Reported measurements

Researchers measured WC (hexagonal) and found that its unit cell is a = 2.897 Å.
Researchers measured Na2Ca2Al6Si9O30(H2O)8 (mesolite, orthorhombic) and found that its unit cell is a = 18.44 Å, b = 56.7 Å, c = 6.54 Å.